Reported measurements

formula & method & defect level below the conduction band [meV] \\
\hline
SiC (P63mc, 6H, donor, cubic sites, N_D 2.3e17 cm-3, for N) & experiment & 119 \\
CuInS2 (donor, In-rich, for S vacancy) & experiment & 35 \\